Measured properties

Measurements on HgSe (F-43m, zincblende, 300 K) yield a gap (negative if inverted) of -0.061 eV. By experiment, one obtains for Sn (α) a gap (negative if inverted) of -0.41 eV. Measurements on Cd3As2 (end point of linear alloy trend, 300 K) yield a gap (negative if inverted) of -0.2 eV. Measurements on HgTe (F-43m, zincblende, E(Gamma6) - E(Gamma8), 0 K) yield a gap (negative if inverted) of -0.3 eV. Measurements on HgTe (10 K) yield a gap (negative if inverted) of -0.28 eV.